## Dy (below first-order transition from helical antiferromagnet)
Measured results
magnetic order: ferromagnetic

## Co2VGa (Heusler)
Measured results
magnetic order: ferromagnetic

## ErNiSi2 (Cmcm, CeNiSi2 type)
Measured results
magnetic order: antiferromagnetic

## Nd2CuO4 (I4/mmm, T' (Nd2CuO4 type), Cu sublattice)
Measured results
magnetic order: antiferromagnetic

## Fe2TeO5
Measured results
magnetic order: antiferromagnetic

## Ni3Mn (Pm-3m, Cu3Au type, ordered state)
Measured results
magnetic order: ferromagnetic

## Ce3PtIn11 (P4/mmm, likely coexists with superconductivity below 0.32 K)
Measured results
magnetic order: antiferromagnetic

## Gd5Si2Ge2 (orthorhombic Gd5Si4 type)
Measured results
magnetic order: ferromagnetic

## BaFe2S4 (linear chain antiferromagnet)
Measured results
magnetic order: antiferromagnetic

## Eu3In2P4 (canted; saturates ferromagnetically above about 1 T)
Measured results
magnetic order: antiferromagnetic

## PdMnF6 (VF3 type, cation-disordered)
Measured results
magnetic order: antiferromagnetic

## Ho (P63/mmc, hcp, conical, below about 20 K; helical antiferromagnetic above)
Measured results
magnetic order: ferromagnetic

## CuBrCa2Nb3O10 (P4/mmm)
Measured results
magnetic order: antiferromagnetic

## HoRh (Pm-3m)
Measured results
magnetic order: antiferromagnetic

## Fe2Si2O6 (Pbca, orthoferrosilite, collinear, moments along b)
Measured results
magnetic order: antiferromagnetic

## MnO (Fm-3m, type II, moments perpendicular to k)
Measured results
magnetic order: antiferromagnetic

## UAs (Fm-3m, NaCl type, type IA double-k below 62 K, type I above)
Measured results
magnetic order: antiferromagnetic

## Pr0.75Ca0.25MnO3 (ferromagnetic insulating phase)
Measured results
magnetic order: ferromagnetic

## Cr2Se3 (ceramic)
Measured results
magnetic order: antiferromagnetic

## DyNi2B2C (commensurate)
Measured results
magnetic order: antiferromagnetic

## Fe3Se4
Measured results
magnetic order: ferrimagnetic

## Rb2Fe4Se5 (I4/m, iron-vacancy-ordered 245)
Measured results
magnetic order: antiferromagnetic

## LaFeO3 (film, orthorhombic)
Measured results
magnetic order: antiferromagnetic

## Ca3Ru2O7 (orthorhombic)
Measured results
magnetic order: antiferromagnetic